Values from experiment

composition, source, Young's modulus [GPa]
"Nb4AlC3 (413 MAX phase, perpendicular to basal planes, along c)", measured, 353